As measured, InP (acceptor, isolated substitutional, for Cr) is found to have a defect level below the conduction band of 0.39 eV.
As measured, Si (double acceptor, upper level, 2-/- transition, for Zn) is found to have a defect level below the conduction band of 0.55 eV.
Si (double acceptor, --/- transition, for divacancy) was studied experimentally, and its defect level below the conduction band equals 0.23 eV.
As measured, GaSb (donor, for Se, 77 K) is found to have a defect level below the conduction band of 0.07 eV.
As measured, Si (acceptor, -/0 transition, for vacancy-P pair (E centre)) is found to have a defect level below the conduction band of 0.44 eV.
As measured, Si (donor, approximate typical value, for P) is found to have a defect level below the conduction band of 0.045 eV.
Si (donor, optical ionisation energy, for Sb) was studied experimentally, and its defect level below the conduction band equals 0.0426 eV.
Si (doubly charged; As-implanted total profile, annealed 1080 °C 10 s, for divacancy) was studied experimentally, and its defect level below the conduction band equals 0.24 eV.
Si (donor (0/+), interstitial Ti, assignment aided by calculation, for TiH2 complex) was studied experimentally, and its defect level below the conduction band equals 0.56 eV.
As measured, Ge (donor, deeper of two levels, for Te) is found to have a defect level below the conduction band of 0.3 eV.
Si (donor (+/0), substitutional, for Au) was studied experimentally, and its defect level below the conduction band equals 0.8 eV.
GaN (donor, for Mg) was studied experimentally, and its defect level below the conduction band equals 0.6 eV.
As measured, GaAs (donor, apparent Arrhenius activation energy, suggested identity, for As antisite-As interstitial complex (EL2)) is found to have a defect level below the conduction band of 0.82 eV.
As measured, Si (acceptor, pair axis <111>, for Fe-B pair) is found to have a defect level below the conduction band of 0.27 eV.
As measured, Si (donor, for S) is found to have a defect level below the conduction band of 0.61 eV.
Si (single acceptor, (-/0), for vacancy-oxygen pair (off-center substitutional O)) was studied experimentally, and its defect level below the conduction band equals 0.17 eV.
Si (antimony-vacancy complex, after electron irradiation, for Sb-V) was studied experimentally, and its defect level below the conduction band equals 0.44 eV.
Ge (donor, impurity concentration below 5e15 cm-3, for Bi) was studied experimentally, and its defect level below the conduction band equals 0.012 eV.
Ge (acceptor, for Fe) was studied experimentally, and its defect level below the conduction band equals 0.3 eV.
As measured, GaN (for N vacancy) is found to have a defect level below the conduction band of 0.4 eV.
As measured, Ge (substitutional Cu, acceptor, 2-/3- transition, for Cu, 183 K) is found to have a defect level below the conduction band of 0.259 eV.
As measured, C (diamond, substitutional donor, for N) is found to have a defect level below the conduction band of 1.7 eV.
As measured, GaN (carbon-related deep level, for C) is found to have a defect level below the conduction band of 3.28 eV.
Si ((0/-), activation enthalpy, for NiH2 complex) was studied experimentally, and its defect level below the conduction band equals 0.6 eV.
Si (acceptor, Nb implanted, for Nb) was studied experimentally, and its defect level below the conduction band equals 0.28 eV.
SiC (P63mc, 4H, donor, for Ti) was studied experimentally, and its defect level below the conduction band equals 0.13 eV.
Si (electron trap, electron-irradiated n-type, for vacancy-phosphorus complex (E center)) was studied experimentally, and its defect level below the conduction band equals 0.44 eV.
C (diamond, donor, single-substitutional, for N) was studied experimentally, and its defect level below the conduction band equals 1.7 eV.
As measured, Ge (upper acceptor level, rounded value, for Co) is found to have a defect level below the conduction band of 0.3 eV.
As measured, Ge (donor, for As) is found to have a defect level below the conduction band of 0.01 eV.
Si (donor, deeper of two charge states, originally assigned to isolated S, for S pair) was studied experimentally, and its defect level below the conduction band equals 0.37 eV.
Si (donor, thermal ionization energy, for Bi) was studied experimentally, and its defect level below the conduction band equals 0.069 eV.